Experiments find that LaF3 has a melting point of 1493 °C. Experiment gives LiClO3(H2O)3 (congruent melting of hydrate) a melting point of 8 °C. Experiment gives TiAl a melting point of 1452 °C. Experiment gives Cs3BiBr6 a melting point of 620 °C. Experiments find that K3VCl6 has a melting point of 720 °C. Experiment gives Ta (rounded to nearest 10 C) a melting point of 3000 °C. Experiments find that CdGd2Te4 (I-43d, Th3P4 type, incongruent) has a melting point of 1150 °C. Experiments find that CdLu2S4 (Fd-3m, spinel, congruent) has a melting point of 1640 °C. Experiments find that LiCaAlF6 (P-31c, colquiriite, Cr3+-doped) has a melting point of 810 °C. Experiment gives YAlO3 (Pnma, orthorhombic perovskite) a melting point of 1917 °C. Experiment gives RhSb (congruent) a melting point of 1310 °C. Experiment gives Ag2S (α) a melting point of 835 °C. Experiment gives WC (incongruent (peritectic, with graphite)) a melting point of 2785 °C. Experiment gives Cs2MnBr4 (congruent) a melting point of 518 °C. Experiments find that Nb3Ga (Pm-3n, A15, incongruent, peritectic) has a melting point of 1860 °C. Experiments find that ZnBr2 has a melting point of 394 °C.